Measured properties

As measured, Fe2SiO4 is found to have a Grüneisen parameter of 1.25.
As measured, Al (close-packed) is found to have a Grüneisen parameter of 2.1.
ZnO (P63mc, wurtzite, 293 K) was studied experimentally, and its Grüneisen parameter equals 0.806.
As measured, Ca3Fe2(SiO4)3 (andradite, at normal volume (V/V0 = 1)) is found to have a Grüneisen parameter of 1.1.
SiO2 (α-quartz, from measured expansion, bulk modulus and heat capacity, 298 K) was studied experimentally, and its Grüneisen parameter equals 0.638.
V (heat capacity taken from Debye model, 298 K) was studied experimentally, and its Grüneisen parameter equals 1.36.
Mg1.8Fe0.2SiO4 (olivine, 600 K) was studied experimentally, and its Grüneisen parameter equals 1.16.
RbCl (Fm-3m, NaCl structure) was studied experimentally, and its Grüneisen parameter equals 1.39.
As measured, Au (thermodynamic definition, ambient conditions) is found to have a Grüneisen parameter of 2.95.
Hg2Cl2 (tetragonal, thermodynamic, using Hill average bulk modulus, 298 K) was studied experimentally, and its Grüneisen parameter equals 1.38.
As measured, In is found to have a Grüneisen parameter of 2.42.
Yb2O3 (Ia-3, polycrystal, Mn2O3 type, 298 K) was studied experimentally, and its Grüneisen parameter equals 1.034.
As measured, SrF2 (from thermal expansion, thermal and elastic data, 298 K) is found to have a Grüneisen parameter of 1.62.
As measured, Pb is found to have a Grüneisen parameter of 2.4.
Ta (from cV/beta extrapolated to 0 K) was studied experimentally, and its Grüneisen parameter equals 1.75.
Hg2Cl2 (tetragonal, isotropic Hill average from single-crystal elastic constants, 298 K) was studied experimentally, and its Grüneisen parameter equals 1.38.
Rb (Im-3m, bcc, 293 K) was studied experimentally, and its Grüneisen parameter equals 1.1.
As measured, CsI is found to have a Grüneisen parameter of 2.
As measured, Cu (heat capacity taken from Debye model, 298 K) is found to have a Grüneisen parameter of 2.14.
ZnSe (high-temperature value) was studied experimentally, and its Grüneisen parameter equals 0.75.
As measured, KTaO3 (cubic perovskite, 298 K) is found to have a Grüneisen parameter of 1.4.
CsI was studied experimentally, and its Grüneisen parameter equals 1.94.
Mn was studied experimentally, and its Grüneisen parameter equals 2.42.
KBr (Fm-3m, NaCl structure, low-temperature limit (T to 0 K)) was studied experimentally, and its Grüneisen parameter equals 0.29.
As measured, Fe2SiO4 (Pnma, olivine, from measured expansion, heat capacity and Hill-average bulk modulus, 298 K) is found to have a Grüneisen parameter of 1.245.
As measured, Mg3Al2Si3O12 (pyrope (garnet)) is found to have a Grüneisen parameter of 1.16.
As measured, Bi (thermodynamic) is found to have a Grüneisen parameter of 1.11.
As measured, NaCl (750 K) is found to have a Grüneisen parameter of 1.63.
MnF2 (P42/mnm, rutile, thermodynamic, from Hill average bulk modulus, 298 K) was studied experimentally, and its Grüneisen parameter equals 0.63.
C (diamond, 298 K) was studied experimentally, and its Grüneisen parameter equals 0.86.
PbF2 (Fm-3m, fluorite, low-temperature limit) was studied experimentally, and its Grüneisen parameter equals 0.8.
NaI (Fm-3m, rock salt, thermodynamic, 298 K) was studied experimentally, and its Grüneisen parameter equals 1.747.